Measured properties

Experiment gives Bi2Sr2Ca2Cu3O10 a superconducting temperature of 115 K. Experiment gives CoSi2 (Fm-3m, CaF2 type) a superconducting temperature of 1.2 K. Experiments find that MoIr (hexagonal) has a superconducting temperature of 1.9 K. Experiment gives AuV3 (Pm-3n, Cr3Si type) a superconducting temperature of 3.2 K. Experiments find that La (cubic) has a superconducting temperature of 5.9 K. Experiment gives Th3Si5 (P6/mmm, C32, originally described as β-ThSi2) a superconducting temperature of 2.4 K. Experiments find that GdBa2Cu3O7 (film, orthorhombic, full transition, oxygen content 7-x, sputtered on Si, annealed in oxygen at 400 C) has a superconducting temperature of 84 K. Experiments find that Na2CsC60 (fcc, sample No. 2, a = 14.176 A) has a superconducting temperature of 14 K. Experiment gives Al (at least 99.99 wt% pure) a superconducting temperature of 1.2 K. Experiment gives FeSe (film, approximate onset, five-layer film on SrTiO3, Si capped) a superconducting temperature of 53 K. Experiments find that CoHf2 (cubic) has a superconducting temperature of 0.5 K. Experiment gives V3Si0.4Ge0.6 a superconducting temperature of 7.2 K.